Na3Sb (n-type photocathode) was studied experimentally, and its band gap equals 1.1 eV.
InP (low temperature) was studied experimentally, and its band gap equals 1.42 eV.